Experimental results

Q: What superconducting temperature has been measured for GeNb5Se9 (powder, in 100 G field)?
A: 4.5 K.

Task: give the experimental result for FeSe0.5Te0.5 (film, zero resistance, approximate, PLD film).
Answer: superconducting temperature 12 K

Q: What superconducting temperature has been measured for Bi3Rh (orthorhombic, NiB3-like)?
A: 3.2 K.

Task: give the experimental result for (Tl0.8Pb0.2)Sr2(Sr0.6Pr0.4)Cu2O7 (1212).
Answer: superconducting temperature 100 K

Task: give the experimental result for YPd2B2C.
Answer: superconducting temperature 23 K

Task: give the experimental result for Bi2Sr2PrCu2O8 (orthorhombic Bi-2212, resistive onset, filamentary not bulk, oxygen-annealed with excess oxygen; zero resistance near 8 K).
Answer: superconducting temperature 15 K

Task: give the experimental result for Cs0.30WO3 (hexagonal tungsten bronze, onset).
Answer: superconducting temperature 2 K

Q: What superconducting temperature has been measured for Bi1.6Pb0.4Sr2CaCu2O8 (Bi-2212, annealed in flowing N2)?
A: 98.5 K.

Task: give the experimental result for AsNi0.25Pd0.75 (P63/mmc, B8_1 (NiAs type)).
Answer: superconducting temperature 1.6 K

Task: give the experimental result for Nb3Ge (Pm-3n, film, A15, CVD on Nb tape).
Answer: superconducting temperature 20.1 K

Task: give the experimental result for Ir4Si10Y5 (Co4Sc5Si10 type (tP38)).
Answer: superconducting temperature 3.1 K

Q: What superconducting temperature has been measured for Al?
A: 1.16 K.